[measured] La2Ni0.5Co0.5O4 (K2NiF4 type, tracer self-diffusion, oxygen-hyperstoichiometric (O4+delta), for O, 973 K): diffusion coefficient = 1.1e-07 cm²/s
[measured] CoO (chemical diffusion coefficient, undoped, pO2 0.21 atm, for Co, 1573 K): diffusion coefficient = 8.66e-06 cm²/s
[measured] NiAl2O4 (for Ni, 1273 K): diffusion coefficient = 1e-13 cm²/s
[measured] Si (for Ga, 1373 K): diffusion coefficient = 5e-13 cm²/s
[measured] BaWO4 (molybdate ion diffusing, for MoO4, 1223 K): diffusion coefficient = 9.6e-11 cm²/s
[measured] Ag0.872Pd0.128 (partial (intrinsic) coefficient in chemical gradient, for Ag, 983 K): diffusion coefficient = 2.21e-11 cm²/s
[measured] SiC (effective, slow branch, for Ga, 2073 K): diffusion coefficient = 2.5e-14 cm²/s
[measured] Co0.57Al0.43 (Pm-3m, B2, for Co, 1523 K): diffusion coefficient = 4.2e-10 cm²/s
[measured] Li2SO4 (fcc high-temperature phase (I), for Na, 1023 K): diffusion coefficient = 3.7e-05 cm²/s
[measured] NiO (tracer, oxygen pressure 0.21 atm, for Ni, 1273 K): diffusion coefficient = 9.99e-12 cm²/s
[measured] La2NiO4 (K2NiF4 type, tracer D*, oxygen-excess (4+delta), for O, 973 K): diffusion coefficient = 5.5e-08 cm²/s
[measured] SiO2 (amorphous, molecular diffusion, for O2, 1273 K): diffusion coefficient = 6.25e-09 cm²/s
[measured] Cr0.095Ni0.204Co0.70 (fcc, main ternary interdiffusion coefficient, Co solvent-fixed frame, for Cr, 1573 K): diffusion coefficient = 6e-10 cm²/s
[measured] Ti (Im-3m, bcc, for Ta, 1187 K): diffusion coefficient = 1.86e-10 cm²/s
[measured] Cr0.72Fe0.28 (α, interdiffusion, for Cr-Fe, 1523 K): diffusion coefficient = 7.1e-10 cm²/s
[measured] Ti0.8343Zr0.1657 (bcc, impurity diffusion, for Mo, 1373 K): diffusion coefficient = 5.07e-09 cm²/s